Measured properties

As measured, GaAs is found to have an electron mobility of 8200 cm²/(V s).
CdGa2S4 was studied experimentally, and its electron mobility equals 60 cm²/(V s).
InP (2.3e+07 carriers per cm³, Fe-doped semi-insulating) was studied experimentally, and its electron mobility equals 2900 cm²/(V s).
As measured, GaP (zincblende, drift, 300 K) is found to have an electron mobility of 160 cm²/(V s).
As measured, In (metal, from conductivity times Hall coefficient, Hall) is found to have an electron mobility of 2.9 cm²/(V s).
As measured, SnO2 (P42/mnm, rutile, maximum, CVT-grown, Hall, 298 K) is found to have an electron mobility of 260 cm²/(V s).
As measured, ZnO (film, 1e+17 carriers per cm³, n-type, PLD film grown at 650 C and 40 mTorr oxygen, Hall) is found to have an electron mobility of 16.1 cm²/(V s).
In (Hall mobility, conductivity times Hall coefficient, Hall) was studied experimentally, and its electron mobility equals 2.9 cm²/(V s).
GaTe (298 K) was studied experimentally, and its electron mobility equals 14 cm²/(V s).
As measured, InSb (typical value, depends on purity, 298 K) is found to have an electron mobility of 77000 cm²/(V s).
Eu0.99Gd0.01Se (3.1e+18 carriers per cm³, Hall, 298 K) was studied experimentally, and its electron mobility equals 15 cm²/(V s).
Cd0.9Zn0.1Te0.97Se0.03 (F-43m, zincblende, vertical gradient freeze grown, drift) was studied experimentally, and its electron mobility equals 964 cm²/(V s).
GaAs (2e+18 carriers per cm³, n-type, Czochralski grown, 300 K) was studied experimentally, and its electron mobility equals 3300 cm²/(V s).
As measured, Si (intrinsic, low-doping limit, 298 K) is found to have an electron mobility of 1330 cm²/(V s).
GaAs (F-43m, zincblende, high-purity layer, field 1 V/cm, drift, 300 K) was studied experimentally, and its electron mobility equals 8000 cm²/(V s).
Ga0.47In0.53As (film, 2.8e+15 carriers per cm³, vapour-phase epitaxy, 300 K) was studied experimentally, and its electron mobility equals 9900 cm²/(V s).
CdIn2S4 was studied experimentally, and its electron mobility equals 200 cm²/(V s).
InP (film, 2e+15 carriers per cm³, n-type epitaxial layer, carriers = net donor density, Hall, 300 K) was studied experimentally, and its electron mobility equals 5350 cm²/(V s).
As measured, HgSe (F-43m, zincblende, n-type, along [100], Hall, 300 K) is found to have an electron mobility of 16200 cm²/(V s).
As measured, Mg2Sn0.701Ge0.044Si0.24Sb0.015 (polycrystal, 2.1e+20 carriers per cm³, n-type, Sb-doped, hot-pressed, Hall) is found to have an electron mobility of 60.6 cm²/(V s).
As measured, InAs0.6P0.4 (film, 1e+15 carriers per cm³, undoped, MOVPE, 298 K) is found to have an electron mobility of 5000 cm²/(V s).
As measured, AlSb (F-43m, zinc blende, intrinsic or lightly doped, 300 K) is found to have an electron mobility of 200 cm²/(V s).
As measured, GaAs (film, 3.1e+17 carriers per cm³, n-type, Si-doped, MBE on lattice-mismatched InP with 1 um GaAs buffer, Hall, 298 K) is found to have an electron mobility of 3510 cm²/(V s).
As measured, In2O3 (film, Ti-doped, pulsed laser deposited) is found to have an electron mobility of 159 cm²/(V s).
As measured, CdS (bulk value) is found to have an electron mobility of 200 cm²/(V s).
As measured, GaAs (film, 2e+16 carriers per cm³, n-type, Te-doped, 2 um MBE layer, 77 K) is found to have an electron mobility of 10000 cm²/(V s).
As measured, SiC (P63mc, 6H, averaged over slight anisotropy, Hall, 300 K) is found to have an electron mobility of 300 cm²/(V s).
In0.973Eu0.027Sb (film, 8.6e+16 carriers per cm³, n-type, MBE grown at 280 C, Hall, 300 K) was studied experimentally, and its electron mobility equals 200 cm²/(V s).
CdO (film, In-doped, highest of doping series, 150 nm on glass) was studied experimentally, and its electron mobility equals 69 cm²/(V s).
AlSb (F-43m, zincblende, typical moderately doped material, 300 K) was studied experimentally, and its electron mobility equals 200 cm²/(V s).
As measured, Te (trigonal, along c, 298 K) is found to have an electron mobility of 2380 cm²/(V s).
Nb2O5 (n-type) was studied experimentally, and its electron mobility equals 0.2 cm²/(V s).